Reported measurements

- GaAs (semi-insulating, resistivity 1e7 ohm cm): static permittivity (measured) 12.8